Task: give the experimental result for La2S3.
Answer: density 4.911 g/cm³

Q: What density has been measured for Ca10(PO4)6(OH)2 (hydroxyapatite, calculated from unit cell)?
A: 3.156 g/cm³.

Q: What density has been measured for Co2S3?
A: 4.8 g/cm³.

Q: What density has been measured for KCeSiS4 (monoclinic, from X-ray cell)?
A: 3.176 g/cm³.

Task: give the experimental result for Ca5SiP2O12.
Answer: density 3.01 g/cm³

Q: What density has been measured for Hf3AlN (ceramic)?
A: 11.2 g/cm³.

Task: give the experimental result for As (cubic, yellow).
Answer: density 2 g/cm³

Q: What density has been measured for CaAl12O19 (theoretical (fully dense) density)?
A: 3.79 g/cm³.

Task: give the experimental result for KI (Tl-activated scintillator).
Answer: density 3.13 g/cm³

Task: give the experimental result for NaAlSiO4 (nepheline (hexagonal)).
Answer: density 2.619 g/cm³

Task: give the experimental result for CsHSO4 (289 K).
Answer: density 3.352 g/cm³

Task: give the experimental result for Ag2In2GeS6 (monoclinic, calculated from X-ray cell).
Answer: density 4.6604 g/cm³

Q: What density has been measured for PrP?
A: 5.72 g/cm³.

Task: give the experimental result for Na2Mg(SO4)2(H2O)5 (P21/c, konyaite, measured specific gravity).
Answer: density 2.09 g/cm³

Q: What density has been measured for Y2O3 (cubic, theoretical density)?
A: 5 g/cm³.

Task: give the experimental result for NaMg2CrSi3O10 (P-1, krinovite, calculated from X-ray cell).
Answer: density 3.46 g/cm³

Q: What density has been measured for SrSO4 (celestine, specific gravity of mineral)?
A: 3.97 g/cm³.

Q: What density has been measured for Pb3SO6 (β, monoclinic, calculated from X-ray cell)?
A: 7.63 g/cm³.

Task: give the experimental result for Ca10(PO4)6(OH)2 (hydroxyapatite, theoretical density from unit cell).
Answer: density 3.16 g/cm³

Q: What density has been measured for NiSeO4(H2O)6 (tetragonal)?
A: 2.314 g/cm³.

Q: What density has been measured for V11Ge8 (orthorhombic)?
A: 6.89 g/cm³.

Task: give the experimental result for Pt0.6785Rh0.3215 (composition converted from weight percent).
Answer: density 18.74 g/cm³

Task: give the experimental result for Ba4Zn2Fe36O60 (U-type hexaferrite).
Answer: density 5.36 g/cm³

Task: give the experimental result for V (298 K).
Answer: density 6.02 g/cm³

Q: What density has been measured for CaTiO3 (perovskite, orthorhombic)?
A: 4.01 g/cm³.

Q: What density has been measured for Sb2O4 (artificial, from specific gravity)?
A: 6.64 g/cm³.

Q: What density has been measured for PbCrO4 (crocoite)?
A: 6.1 g/cm³.

Task: give the experimental result for Zn (P63/mmc, hcp, 298 K).
Answer: density 7.14 g/cm³

Q: What density has been measured for Pb2As2O7 (given as specific gravity)?
A: 6.85 g/cm³.

Task: give the experimental result for CaTiSiO5 (sphene, 298 K).
Answer: density 3.525 g/cm³

Q: What density has been measured for CdSe (P63mc, wurtzite)?
A: 5.63 g/cm³.

Task: give the experimental result for In2S3.
Answer: density 4.63 g/cm³